Values from experiment

formula & method & formation enthalpy [kJ/mol] \\
\hline
Sm6WO12 & experiment & -6510 \\
BeO (P63mc, bromellite, 298.15 K) & experiment & -609 \\
K2PtCl6 (298 K) & experiment & -1260 \\
SnI2 & experiment & -159 \\
Mn4Si7 (298 K) & experiment & -308 \\
Al2O3 & experiment & -1650 \\
ZnO (298 K) & experiment & -349 \\
Cr23C6 (298 K) & experiment & -328 \\
Na2Si2O5 (monoclinic, 298 K) & experiment & -2470 \\
Fe3Se4 (γ, 298 K) & experiment & -235 \\
MgGeO3 (298 K) & experiment & -1210 \\
CuO (298 K) & experiment & -157 \\
Yb2O3 (cubic, 298 K) & experiment & -1810 \\
EuO & experiment & -590 \\
ReBr3 (298 K) & experiment & -165 \\
FeCl2(H2O)4 & experiment & -1550 \\
CsOH (298 K) & experiment & -418 \\
PrNi5 (298 K) & experiment & -161 \\
CsOH & experiment & -406 \\
Na2SeO4 (Fddd, orthorhombic, 298 K) & experiment & -1080 \\
NiFe2O4 (298 K) & experiment & -1080 \\
MgSO4(H2O) (C2/c, kieserite, 298 K) & experiment & -1610 \\
NaBO3(H2O)4 (triclinic) & experiment & -2110 \\
P4S3 & experiment & -155 \\
ReO3 (cubic, 298 K) & experiment & -611 \\
Li2O (298 K) & experiment & -594 \\
Ca2SiO4 (Ca-olivine, 298.15 K) & experiment & -2320 \\
TmPt (298 K) & experiment & -242 \\
GdN (Fm-3m, rock salt) & experiment & -331 \\
InCl2 (298 K) & experiment & -363 \\
Ga2O3 (298 K) & experiment & -1080 \\
Rb2CO3 (298 K) & experiment & -1180 \\